Values from experiment

Q: What piezoelectric coefficient d33 has been measured for Pb(Mg0.3333Nb0.6667)0.7Ti0.3O3 (ceramic, after DC poling)?
A: 420 pC/N.